Reported measurements

- V6O13 (monoclinic P21/a, low-temperature phase, below 151 K): monoclinic angle β (experimental) 100.96 °
- Pb5Bi12Se23 (monoclinic): monoclinic angle β (experimental) 106.4 °
- Ca4Si3O10(H2O)2 (trabzonite): monoclinic angle β (experimental) 98 °
- (NH4)Ga2Ni(PO4)3(H2O)2 (monoclinic): monoclinic angle β (experimental) 108.24 °